Laboratory data

Y3Fe5O12 (garnet, along [001]) was studied experimentally, and its longitudinal speed of sound equals 7210 m/s.
Ti3SiC2 (312 MAX phase) was studied experimentally, and its longitudinal speed of sound equals 9100 m/s.
As measured, U (293 K) is found to have a longitudinal speed of sound of 3370 m/s.
As measured, Cd (293 K) is found to have a longitudinal speed of sound of 2780 m/s.
Zn4Si2O7(OH)2(H2O) (hemimorphite, near a-c plane; along = direction cosines, along [-0.102,-0.012,-0.995], 298 K) was studied experimentally, and its longitudinal speed of sound equals 5881 m/s.
As measured, W (annealed, 298 K) is found to have a longitudinal speed of sound of 5180 m/s.
As measured, ZnO (film, oriented film, extensional mode) is found to have a longitudinal speed of sound of 6400 m/s.
As measured, Cu (annealed) is found to have a longitudinal speed of sound of 4759 m/s.
Ge2Sb2Te5 (amorphous, film, 298 K) was studied experimentally, and its longitudinal speed of sound equals 2250 m/s.